Laboratory data

As measured, Ca4Al2O7(SiO2)(H2O)12 (at 589 nm, hexagonal, along c) is found to have a refractive index of 1.523.
As measured, HIO3 (at 633 nm, α, along [100]) is found to have a refractive index of 1.98.
K4Th(SO4)4(H2O)2 (middle principal value) was studied experimentally, and its refractive index equals 1.545.
As measured, BN (film, at 541 nm, glassy film from B2H6 and NH3 in H2, deposited at 900 C) is found to have a refractive index of 1.73.
As measured, SiO2 (at 589 nm, tridymite, least principal value) is found to have a refractive index of 1.473.
NH4WO3F (at 589 nm) was studied experimentally, and its refractive index equals 1.985.
CaF2 (fluorite, average index) was studied experimentally, and its refractive index equals 1.434.
Ca3Mg(SiO4)2 (at 589 nm, merwinite, greatest principal value) was studied experimentally, and its refractive index equals 1.725.
PbF2 (film, infrared) was studied experimentally, and its refractive index equals 1.62.
As measured, ZnSe (film, vapour-deposited film, visible light near 500 nm) is found to have a refractive index of 2.65.
As measured, Ca2Y2Al4(SiO4)4O2(OH)2 (P21/c, at 589 nm, pilawite-(Y), natural mineral, middle principal value) is found to have a refractive index of 1.754.
RbF (Fm-3m, at 589 nm, NaCl structure, 298 K) was studied experimentally, and its refractive index equals 1.396.